{"formula": "Al2SiO5 (Pnnm, andalusite, 298 K)", "source": "experimental", "Grüneisen parameter": 1.3}
{"formula": "Li (298 K)", "source": "experimental", "Grüneisen parameter": 0.9}